Values from experiment

As measured, Pb0.5Cu0.5SrLaCuO5 (P4/mmm, ceramic, (Pb/Cu)-1201, onset, annealed in N2 at 650 C, nominal oxygen content) is found to have a superconducting temperature of 36 K.

VNbMoAl0.5Ga0.5 (Pm-3n, A15) was studied experimentally, and its superconducting temperature equals 6.1 K.

La3S4 (ambient pressure, sample with steepest pressure dependence) was studied experimentally, and its superconducting temperature equals 8.3 K.

As measured, Zr0.1Nb0.1Mo0.267Re0.267Ru0.267 (I-43m, α-Mn type) is found to have a superconducting temperature of 4.2 K.

As measured, Bi2.11Sr1.89CuO6 (oxygen annealed) is found to have a superconducting temperature of 6.8 K.

As measured, Be40Zr60 (amorphous, metallic glass) is found to have a superconducting temperature of 2.1 K.

ErNi2B2C (approximate) was studied experimentally, and its superconducting temperature equals 11 K.

As measured, B2Ba0.67Pt3 (B2BaPt3 type) is found to have a superconducting temperature of 5.6 K.